Laboratory data

- NaBr (Fm-3m, rocksalt, for Na-Br, 293 K): bond length (measured) 2.989 Å
- Nd0.5Sr0.5MnO3 (charge-ordered phase, short bond, for Mn-O, along [-110], 10 K): bond length (measured) 1.881 Å
- U3Si2 (tetragonal, for U-Si): bond length (measured) 2.92 Å
- Co3O4 (Fd-3m, spinel, octahedral Co3+ site, for Co-O): bond length (measured) 1.915 Å
- NaAlSi2O6 (C2/c, jadeite, C-centered clinopyroxene, mean of 8, M2 site, for Na-O): bond length (measured) 2.469 Å
- W5Si3 (I4/mcm, W5Si3 type, tI32, for Si-Si): bond length (measured) 2.485 Å
- (NH4)2SO4 (Pna21, ferroelectric, N(1)-H(1), low temperature, for N-H): bond length (measured) 0.99 Å
- Cu0.60V2O5 (Cm, shortest V-O distance, for V-O): bond length (measured) 1.51 Å